Laboratory data

SiC (α, 300 K) by measurement -> hole mobility 25 cm²/(V s)
Hg0.8Cd0.2Te (p-type, net acceptor density about 2e15 per cm3, 77 K) by measurement -> hole mobility 600 cm²/(V s)
Ba8.01Ga15.89Zn0.006Sn30.10 (I-43m, type-VIII clathrate, p-type, Ga flux, Hall, 300 K) by measurement -> hole mobility 3.6 cm²/(V s)
ZnSb (300 K) by measurement -> hole mobility 150 cm²/(V s)
CdTe (drift, 300 K) by measurement -> hole mobility 100 cm²/(V s)
Mg2Ge (Fm-3m, antifluorite, 300 K) by measurement -> hole mobility 110 cm²/(V s)
GaN (film, 8e+18 carriers per cm³, p-type, Mg-doped, ECR plasma-assisted MBE, 298 K) by measurement -> hole mobility 6 cm²/(V s)
In0.53Ga0.47As (low-field) by measurement -> hole mobility 300 cm²/(V s)